Experimental results

- Na2SO4(H2O)10: heat capacity (lab-measured) 622 J/(mol K)
- As2O5 (298 K): heat capacity (lab-measured) 118 J/(mol K)
- KCr(SO4)2(H2O)12 (292 to 324 K): heat capacity (lab-measured) 677 J/(mol K)
- Rb2U4O11 (extrapolated from fit to higher-temperature enthalpy increments, 298.15 K): heat capacity (lab-measured) 353 J/(mol K)